{"formula": "Ti0.99Mn0.01 (P63/mmc, polycrystal, hcp, arc-melted, no heat treatment, 273 K)", "source": "experimental", "resistivity [μΩ cm]": 49.5}
{"formula": "MoSi2 (film, metal on Si crystal reaction, annealed at ≤1000 C)", "source": "experimental", "resistivity [μΩ cm]": 15}
{"formula": "Pt0.798Ir0.202 (annealed, composition converted from wt%, 273.15 K)", "source": "experimental", "resistivity [μΩ cm]": 31.9}
{"formula": "Pu (α, 273 K)", "source": "experimental", "resistivity [μΩ cm]": 146.5}
{"formula": "NbC (Fm-3m, B1 (rock salt))", "source": "experimental", "resistivity [μΩ cm]": 35}
{"formula": "Cu (standard annealed, 293 K)", "source": "experimental", "resistivity [μΩ cm]": 1.724}
{"formula": "SrVO3 (perovskite, conductivity, in reducing atmosphere, 1073 K)", "source": "experimental", "resistivity [μΩ cm]": 1000}
{"formula": "Tl2O3 (oxygen-deficient, Tl2O3-x, 300 K)", "source": "experimental", "resistivity [μΩ cm]": 90}
{"formula": "Al (373 K)", "source": "experimental", "resistivity [μΩ cm]": 3.56}
{"formula": "Nd (polycrystal, 298 K)", "source": "experimental", "resistivity [μΩ cm]": 55}
{"formula": "Cd (hcp)", "source": "experimental", "resistivity [μΩ cm]": 7.3}
{"formula": "Ru (P63/mmc, hcp, 273 K)", "source": "experimental", "resistivity [μΩ cm]": 6.6}
{"formula": "MoSi2 (ceramic, tetragonal, 298 K)", "source": "experimental", "resistivity [μΩ cm]": 21.6}
{"formula": "Bi (heading says room temperature, text says near 0 C, along c)", "source": "experimental", "resistivity [μΩ cm]": 143}
{"formula": "Nb (200 K)", "source": "experimental", "resistivity [μΩ cm]": 9.8}
{"formula": "Al (150 K)", "source": "experimental", "resistivity [μΩ cm]": 1.01}
{"formula": "Cu (99.99% pure, 293 K)", "source": "experimental", "resistivity [μΩ cm]": 1.673}
{"formula": "Pt0.783W0.078Re0.039Ni0.061Cr0.035Y0.004 (solid-solution alloy, composition converted from wt%)", "source": "experimental", "resistivity [μΩ cm]": 73}
{"formula": "Ce (P63/mmc, hcp)", "source": "experimental", "resistivity [μΩ cm]": 85.4}
{"formula": "Ag (Fm-3m, cubic, 300 K)", "source": "experimental", "resistivity [μΩ cm]": 1.6}
{"formula": "Ni36W64 (amorphous, film, approximate, co-sputtered film, 298 K)", "source": "experimental", "resistivity [μΩ cm]": 170}
{"formula": "Ag0.597Pd0.403 (60 wt% Ag, 100 K)", "source": "experimental", "resistivity [μΩ cm]": 19.4}
{"formula": "Cr3Si (Pm-3n, A15)", "source": "experimental", "resistivity [μΩ cm]": 23}
{"formula": "Ni3Si (293 K)", "source": "experimental", "resistivity [μΩ cm]": 93}